Nb6Ni16Ge7 (Fm-3m, Mg6Cu16Si7 type) | experimental | unit cell a = 11.425 Å